Pu has no band gap: it is a metal.

PuP has a band gap of 0 eV. It is a metal.